Reported measurements

In the laboratory, N0.74Nb0.9Zr0.1 shows a superconducting temperature of 14.42 K.
According to lab measurements, Ti0.5Nb0.2Ta0.3 (approximate) has a superconducting temperature of 8.9 K.
According to lab measurements, La1.85Sr0.15CuO4 (ceramic) has a superconducting temperature of 31 K.
In the laboratory, HgBa2CuO4 (Hg-1201, oxygen excess of unstated delta) shows a superconducting temperature of 94 K.
According to lab measurements, Nb3Ge (CVD sample, disordered by irradiation to 3.4e19 n/cm2) has a superconducting temperature of 4.4 K.
In the laboratory, Mg1.14Mo6.6S8 (hR15 (Mo6PbS8 type)) shows a superconducting temperature of 3.5 K.
In the laboratory, Mo3Sb7 shows a superconducting temperature of 2.3 K.
In the laboratory, Ti0.962V0.038 (α) shows a superconducting temperature of 1.9 K.
In the laboratory, Mo0.2Ru0.8 (P63/mmc, A3) shows a superconducting temperature of 1.66 K.
In the laboratory, Zr65Nb20Si15 (amorphous) shows a superconducting temperature of 3.09 K.
According to lab measurements, TlBa2CaCu2O7 (P4/mmm, highest Tc) has a superconducting temperature of 103 K.
According to lab measurements, Hg (solid, average isotopic mass 199.5) has a superconducting temperature of 4.185 K.